Reported measurements

composition, source, linear thermal expansion coefficient [10⁻⁶/K]
HfB2 (mean coefficient), lab-measured, 5
"Ca6Th4(SiO4)6O2 (along c, 873 K)", lab-measured, 9.3